{"formula": "ThC2 (cubic)", "source": "experimental", "melting point [K]": 2930}
{"formula": "Pd0.948Ru0.042Rh0.010", "source": "experimental", "melting point [K]": 1840}
{"formula": "Zn (approximate)", "source": "experimental", "melting point [K]": 700}
{"formula": "SnS (congruent)", "source": "experimental", "melting point [K]": 1150}
{"formula": "MgCl2 (R-3m, CdCl2 type)", "source": "experimental", "melting point [K]": 980}
{"formula": "Rb3NdI6", "source": "experimental", "melting point [K]": 899}
{"formula": "Ar (solid, normal freezing point at 1 atm)", "source": "experimental", "melting point [K]": 84}
{"formula": "Fe (δ, cubic)", "source": "experimental", "melting point [K]": 1810}